Values from experiment

compound & method & melting point [°C] \\
\hline
SnInTeSe (incongruent) & experiment & 497 \\